Values from experiment

- C (Fd-3m, film, diamond, CVD, (220) texture): Poisson's ratio (experimental) 0.09
- Zr (hexagonal): Poisson's ratio (experimental) 0.29
- Ag (Fm-3m, fcc, annealed, 298 K): Poisson's ratio (experimental) 0.38
- Cu: Poisson's ratio (experimental) 0.35